Reported measurements

Measurements on TlIO3 (298 K) yield a formation enthalpy of -66 kcal/mol.
By experiment, one obtains for MnS2 (298 K) a formation enthalpy of -50 kcal/mol.
By experiment, one obtains for ZnS (298 K) a formation enthalpy of -48 kcal/mol.
Measurements on FeCO3 (precipitated) yield a formation enthalpy of -179 kcal/mol.
By experiment, one obtains for K2SiO3 (298 K) a formation enthalpy of -357 kcal/mol.
Measurements on Sr3(PO4)2 (298 K) yield a formation enthalpy of -987 kcal/mol.
Measurements on TlNO3 (298 K) yield a formation enthalpy of -58 kcal/mol.
Measurements on K2Al2Si6O16 (microcline, 298 K) yield a formation enthalpy of -1900 kcal/mol.
By experiment, one obtains for TaCl4 (298 K) a formation enthalpy of -169 kcal/mol.
Measurements on Na2SeO4 (298 K) yield a formation enthalpy of -258 kcal/mol.
By experiment, one obtains for Na2WO4 (298 K) a formation enthalpy of -370 kcal/mol.
Measurements on Ca(OH)2 yield a formation enthalpy of -236 kcal/mol.
Measurements on H2SO4 (from rhombic sulfur and gaseous elements) yield a formation enthalpy of -193 kcal/mol.
By experiment, one obtains for LiHS (298 K) a formation enthalpy of -60 kcal/mol.
By experiment, one obtains for KMnCl3 (298 K) a formation enthalpy of -223 kcal/mol.
By experiment, one obtains for MgFe2O4 (298 K) a formation enthalpy of -341 kcal/mol.
Measurements on Nb2N (Co2N type, 298 K) yield a formation enthalpy of -59 kcal/mol.
Measurements on K2PdCl4 yield a formation enthalpy of -259 kcal/mol.
Measurements on CoP3 (298 K) yield a formation enthalpy of -65 kcal/mol.
By experiment, one obtains for LuCl3 (298 K) a formation enthalpy of -228 kcal/mol.
By experiment, one obtains for MgO a formation enthalpy of -143 kcal/mol.
Measurements on PH4I (298 K) yield a formation enthalpy of -16 kcal/mol.
Measurements on PrH2 (from dissociation pressures) yield a formation enthalpy of -50 kcal/mol.
By experiment, one obtains for UBrCl2 (relative to gaseous Br2 or I2, inferred from tabulated entropies, 298 K) a formation enthalpy of -202 kcal/mol.